{"formula": "C ((100) face, diamond, liquid metal, face roughness Ra 0.010 um, with Cu, 1373 K)", "source": "experimental", "work of adhesion [J/m²]": 0.22}
{"formula": "BN (hexagonal, liquid metal, nonreactive, with Sn, 1323 K)", "source": "experimental", "work of adhesion [J/m²]": 0.06}
{"formula": "TiC (ceramic, liquid metal, from contact angle and surface tension, with Mg, 1073 K)", "source": "experimental", "work of adhesion [J/m²]": 0.43}
{"formula": "C (diamond, liquid metal, with Sn, 1073 K)", "source": "experimental", "work of adhesion [J/m²]": 0.26}